Measured properties

- ZrC (microhardness, 50 g load): Vickers hardness (experimental) 2600 kgf/mm²
- Co2B (I4/mcm, CuAl2 type): Vickers hardness (experimental) 1150 kgf/mm²
- C (Fd-3m, diamond, approximate): Vickers hardness (experimental) 8000 kgf/mm²
- CdTe (300 K): Vickers hardness (experimental) 40 kgf/mm²
- Cu (film, electrodeposited coating, 50 g load, 298 K): Vickers hardness (experimental) 106 kgf/mm²
- Fe2O3 (hematite, 100 g load, average, natural mineral): Vickers hardness (experimental) 1038 kgf/mm²
- NiS (millerite, mean of range 192-383, natural mineral): Vickers hardness (experimental) 281 kgf/mm²
- Pd (annealed): Vickers hardness (experimental) 44 kgf/mm²
- Ir0.1Pt0.9 (annealed, nominal composition): Vickers hardness (experimental) 120 kgf/mm²
- Mg (polycrystal, microhardness, sintered and hot-extruded, 98.5% purity): Vickers hardness (experimental) 37 kgf/mm²
- Rh (polycrystal, annealed): Vickers hardness (experimental) 130 kgf/mm²
- Si3N4 (ceramic, β, hot-pressed at 2023 K, grain size 0.63 um): Vickers hardness (experimental) 1530 kgf/mm²
- CrN (face-centred cubic): Vickers hardness (experimental) 1093 kgf/mm²
- Mo0.674Re0.326 (186 K): Vickers hardness (experimental) 393 kgf/mm²
- BN (ceramic, hexagonal, graphite-like, hot-pressed, 92% dense, 97% pure): Vickers hardness (experimental) 30 kgf/mm²
- Mo0.952Pt0.048 (300 K): Vickers hardness (experimental) 674 kgf/mm²